Laboratory data

K3Mn(CN)6 (for Mn) | lab-measured | effective paramagnetic moment 3 μB
CoCl2 (CdCl2 type, for Co) | lab-measured | effective paramagnetic moment 5.26 μB